RbF
Gap: 10.3 eV

LiBaF3
Gap: 9.8 eV

AgF
Gap: 2.8 eV

PbVO2(SeO3)F
Gap: 2.69 eV